{"formula": "GeTe (rocksalt to rhombohedral transition on cooling)", "source": "measured", "ferroelectric Curie temperature [K]": 670}
{"formula": "(NH4)2SO4 (mascagnite)", "source": "measured", "ferroelectric Curie temperature [K]": 224}
{"formula": "NaNO2 (ferroelectric to incommensurate transition; paraelectric above 437.7 K)", "source": "measured", "ferroelectric Curie temperature [K]": 436.3}
{"formula": "BaMn0.01Ti0.99O3 (ceramic, perovskite)", "source": "measured", "ferroelectric Curie temperature [K]": 385}
{"formula": "Pb3Fe2TeO9 (perovskite)", "source": "measured", "ferroelectric Curie temperature [K]": 170}
{"formula": "K2SeO4 (improper, incommensurate to commensurate lock-in transition)", "source": "measured", "ferroelectric Curie temperature [K]": 93}
{"formula": "NaNO2 (orthorhombic)", "source": "measured", "ferroelectric Curie temperature [K]": 437}
{"formula": "PbFe0.5Ta0.5O3 (powder)", "source": "measured", "ferroelectric Curie temperature [K]": 240}
{"formula": "KTa0.65Nb0.35O3 (approximate value)", "source": "measured", "ferroelectric Curie temperature [K]": 283}
{"formula": "SrBi2Nb2O9 (lambda-transition maximum)", "source": "measured", "ferroelectric Curie temperature [K]": 690}
{"formula": "NaNO2 (Imm2)", "source": "measured", "ferroelectric Curie temperature [K]": 437}
{"formula": "SnTe (low carrier concentration limit; rock-salt to rhombohedral)", "source": "measured", "ferroelectric Curie temperature [K]": 98}